Measured properties

Zr (293 K) | measured | resistivity 44 μΩ cm
MoC (293 K) | measured | resistivity 49 μΩ cm
Ag (300 K) | measured | resistivity 1.6 μΩ cm
Nb (473 K) | measured | resistivity 25 μΩ cm
Al (under normal conditions) | measured | resistivity 2.7 μΩ cm
CoSi2 (film, typical polycrystalline film, 100-300 nm thick) | measured | resistivity 18 μΩ cm
Pu (C2/m, β, 420 K) | measured | resistivity 108 μΩ cm
CoCrFeNi | measured | resistivity 135 μΩ cm